Laboratory data

compound, source, refractive index
"Ca(PO3)2 (at 589 nm, least principal value)", measured, 1.587